Values from experiment

[experimental] Ga2Y3 (I4/mcm, Ga2Gd3 type): unit cell = a = 11.62 Å, c = 14.86 Å
[experimental] SrCO3 (strontianite, aragonite type, Pnma setting): unit cell = a = 6.02 Å, b = 5.093 Å, c = 8.376 Å
[experimental] (SnSe)1.15(V1.14Se2)2 (film, SnSe sublattice of misfit layer compound): unit cell = a = 5.942 Å
[experimental] Sr0.9La0.1PbO3 (powder, orthorhombic perovskite): unit cell = a = 5.869 Å, b = 5.974 Å, c = 8.302 Å
[experimental] Zr3Cu (L1a): unit cell = a = 4.55 Å, c = 3.73 Å
[experimental] Sc2Fe3Si5 (P4/mnc, Sc2Fe3Si5 type): unit cell = c = 5.313 Å
[experimental] Ti2AlNb (O, orthorhombic, approximate stoichiometry): unit cell = a = 6.09 Å
[experimental] InAlMgO4 (R-3m, (1,1)-type): unit cell = a = 3.294 Å
[experimental] Mg5(BO3)3F: unit cell = a = 10.068 Å, b = 14.858 Å, c = 4.54 Å
[experimental] Sr2NF (rocksalt-based): unit cell = a = 5.38 Å
[experimental] HgBa2CuO4: unit cell = a = 3.878 Å, c = 9.507 Å
[experimental] TiSi2 (orthorhombic): unit cell = c = 8.551 Å
[experimental] Co2HfGa (Heusler): unit cell = a = 6.032 Å
[experimental] AgNbO3 (P4/mbm, tetragonal P4/mbm, 733 K): unit cell = a = 5.582 Å, c = 3.959 Å
[experimental] Ti3O (298 K): unit cell = c = 9.56 Å
[experimental] MnV2O4 (Fd-3m, spinel): unit cell = a = 8.519 Å
[experimental] Sm2Si2O7 (type A (tetragonal)): unit cell = a = 6.693 Å, c = 24.384 Å
[experimental] AuCu (P4/mmm, L1_0): unit cell = a = 3.966 Å, c = 3.673 Å
[experimental] Pb0.8Sn0.2Se (Fm-3m, film, NaCl type, on BaF2(111), grown under laser and lamp irradiation): unit cell = a = 6.106 Å
[experimental] In (face-centered tetragonal): unit cell = a = 4.583 Å, c = 4.936 Å
[experimental] Mg6Al2(CO3)(OH)16(H2O)4 (hydrotalcite): unit cell = a = 6.15 Å, c = 46.5 Å
[experimental] CuAgS (stromeyerite, 298 K): unit cell = a = 4.059 Å, b = 6.617 Å, c = 7.967 Å
[experimental] FeSe (NiAs type): unit cell = a = 3.617 Å, c = 5.88 Å
[experimental] Ag2S (α, monoclinic): unit cell = b = 6.925 Å
[experimental] Co2FeAl (polycrystal, B2, not annealed; doubled cell, as for L2_1): unit cell = a = 5.73 Å
[experimental] Ag3Pb4Bi11Se22 (monoclinic): unit cell = a = 13.853 Å, b = 4.211 Å, c = 19.721 Å
[experimental] HgSe (F-43m, α, zincblende): unit cell = a = 6.087 Å
[experimental] Ba(Gd0.5Sb0.5)O3 ((NH4)3FeF6 type ordered perovskite): unit cell = a = 8.44 Å
[experimental] GeP (I4mm, tetragonal high-pressure phase (distorted NaCl), quenched): unit cell = a = 3.544 Å, c = 5.581 Å
[experimental] Nd2Se3 (I-43d, Th3P4-defect structure): unit cell = a = 8.859 Å
[experimental] Rh3Pb2 (P63/mmc, NiAs type): unit cell = a = 4.33 Å, c = 5.64 Å
[experimental] KNCS (I4/mcm, II, tetragonal, 413 K): unit cell = a = 6.7 Å, c = 7.73 Å